Experiments find that Nb (Im-3m, bcc, 295 K) has a resistivity of 14.5 μΩ cm.
Experiment gives Ni (ideal, residual resistivity subtracted, 80 K) a resistivity of 0.55 μΩ cm.
Experiments find that Ta (99.96% pure, 293 K) has a resistivity of 13.5 μΩ cm.
Experiments find that ZrSi (orthorhombic) has a resistivity of 49.4 μΩ cm.
Experiment gives Zn (polycrystal, 99.99% pure) a resistivity of 5.96 μΩ cm.
Experiments find that Sn (333 K) has a resistivity of 13.7 μΩ cm.
Experiments find that Cu0.735Ni0.265 (75% Cu 25% Ni, 293 K) has a resistivity of 33 μΩ cm.
Experiments find that Na (293 K) has a resistivity of 5 μΩ cm.
Experiments find that Mn (γ, 273 K) has a resistivity of 39.2 μΩ cm.
Experiment gives In (273 K) a resistivity of 8.2 μΩ cm.
Experiments find that CrSi has a resistivity of 250 μΩ cm.
Experiments find that Ag (conductivity, approximate, 293 K) has a resistivity of 1.64 μΩ cm.
Experiment gives Ti (bulk metal, 273 K) a resistivity of 42 μΩ cm.
Experiments find that Ti0.8508Mo0.1492 (β, quenched from 1000 C, 77.3 K) has a resistivity of 120 μΩ cm.
Experiments find that Lu (along c, 298 K) has a resistivity of 34.7 μΩ cm.
Experiment gives Ag (conductivity, rounded) a resistivity of 1.7 μΩ cm.
Experiments find that HfC (cubic) has a resistivity of 45 μΩ cm.
Experiments find that W (conductivity) has a resistivity of 5.49 μΩ cm.
Experiment gives Li (Im-3m, bcc, 6Li isotope, residual resistivity subtracted, 273.15 K) a resistivity of 8.37 μΩ cm.
Experiments find that Pd (273 K) has a resistivity of 9.7 μΩ cm.
Experiment gives Fe (373 K) a resistivity of 14.5 μΩ cm.
Experiments find that Ba has a resistivity of 29.4 μΩ cm.
Experiments find that Nd (273 K) has a resistivity of 71 μΩ cm.
Experiment gives Na (bcc, 293 K) a resistivity of 4.77 μΩ cm.
Experiment gives Pt (99.999% pure, annealed, residual resistivity ratio 5000, 500 K) a resistivity of 18.4 μΩ cm.
Experiments find that Sc (hcp, 298 K) has a resistivity of 56.2 μΩ cm.
Experiment gives Pu a resistivity of 149 μΩ cm.
Experiments find that Ag (298 K) has a resistivity of 1.586 μΩ cm.
Experiment gives Cu (973 K) a resistivity of 6.7 μΩ cm.
Experiment gives Be (polycrystal, 900 K) a resistivity of 23.7 μΩ cm.
Experiments find that Cd (along c, 298 K) has a resistivity of 8.3 μΩ cm.
Experiment gives Pt0.9Ir0.1 (293 K) a resistivity of 25 μΩ cm.